- CeRhIn5 (incommensurate spiral order): magnetic order (lab-measured) antiferromagnetic
- CrBr3 (hexagonal): magnetic order (lab-measured) ferromagnetic